formula	density (measured) [g/cm³]
PuB	14
H2SeO4(H2O) (listed as specific gravity, 288 K)	2.6
Na3BP2 (monoclinic)	1.7
Si3N4 (polycrystal, β)	3.2
Ag1.33Pb1.33Sb1.33Te4 (cubic, calculated from X-ray cell)	7.6
ThB66 (cubic, theoretical density)	2.9
TaC0.99 (Fm-3m, B1)	14
Os (near STP)	23
Ca3Ga2P4 (monoclinic, X-ray density, 200 K)	3.2
CuInSe2 (298 K)	5.7
RuS2 (cubic)	6.1
K2ReH9	3.1
Sr2LuSbO6 (cubic)	6.9
Al2(UO2)(PO4)2(OH)2(H2O)8 (furongite, calculated from X-ray cell)	2.9
Mg2CO3(OH)2(H2O)3 (C2, artinite, calculated from X-ray cell)	2
Cd (wrought, 298 K)	8.7
(NH4)2Te(S2O3)2 (P21/c, monoclinic)	2.4
ReCl4O	3.8
TeO2 (tellurite, 298 K)	5.8
MgSiO3 (clinoenstatite)	3.2
Na2CO3(H2O)10 (specific gravity 60/60 F, 289 K)	1.5
Tm (P63/mmc, hcp, 298 K)	9.3
Ba (bcc, 293 K)	3.6
H2 (solid)	0.088